Experiment gives Al2O3 a density of 4005 kg/m³. Experiment gives Be2B (Fm-3m, CaF2 type) a density of 1890 kg/m³. Experiments find that Pt0.678Rh0.322 (annealed, composition converted from wt%, 273.15 K) has a density of 18740 kg/m³. Experiment gives CdSe (P63mc, wurtzite) a density of 5660 kg/m³. Experiments find that PCl5 (298 K) has a density of 2100 kg/m³. Experiments find that Ag2SO4 (302 K) has a density of 5450 kg/m³. Experiment gives SnO2 (tetragonal, 293 K) a density of 6950 kg/m³. Experiments find that SiO2 (amorphous, film, TEOS-deposited oxide) has a density of 2200 kg/m³. Experiment gives Si (150 K) a density of 2330 kg/m³. Experiment gives NH4Cl (cubic, 293 K) a density of 1527 kg/m³. Experiments find that Y2Fe14B (tetragonal R2Fe14B) has a density of 6980 kg/m³. Experiments find that Tc (hcp) has a density of 11400 kg/m³.